According to lab measurements, CuBr (at 1064 nm, cubic, d14) has a second-harmonic coefficient of -6.4 pm/V. In the laboratory, LiNbO3 (at 1152 nm, trigonal, d31) shows a second-harmonic coefficient of -4.3 pm/V. According to lab measurements, AgGaSe2 (I-42d, chalcopyrite, approximate) has a second-harmonic coefficient of 32 pm/V. According to lab measurements, Ba2NaNb5O15 (mm2, d32, fundamental 1064 nm where available) has a second-harmonic coefficient of -13 pm/V. In the laboratory, CdSe (at 2120 nm, wurtzite, d33) shows a second-harmonic coefficient of 40 pm/V. According to lab measurements, RbBe2BO3F2 (R32, d11, relative to d36(KDP) = 0.39 pm/V) has a second-harmonic coefficient of 0.45 pm/V. In the laboratory, AgGaSe2 (at 10600 nm, d36) shows a second-harmonic coefficient of 37 pm/V. According to lab measurements, LiGaS2 (at 2300 nm, d24) has a second-harmonic coefficient of 5.1 pm/V. According to lab measurements, LiGaO2 (d33) has a second-harmonic coefficient of 0.57 pm/V. In the laboratory, RbTiOPO4 (orthorhombic, d31) shows a second-harmonic coefficient of 2 pm/V. According to lab measurements, NH4H2PO4 (at 1152 nm, tetragonal, d36) has a second-harmonic coefficient of 0.54 pm/V. According to lab measurements, HgGa2S4 (at 1064 nm, tetragonal, d31) has a second-harmonic coefficient of 12 pm/V. In the laboratory, InPS4 (at 1064 nm, tetragonal, d31) shows a second-harmonic coefficient of 26 pm/V. According to lab measurements, Ba2NaNb5O15 (d32) has a second-harmonic coefficient of -15 pm/V. In the laboratory, GaSe (at 10600 nm, d22, relative to CdSe d31) shows a second-harmonic coefficient of 80 pm/V. According to lab measurements, CdSe (at 10600 nm, wurtzite, d31) has a second-harmonic coefficient of -18 pm/V.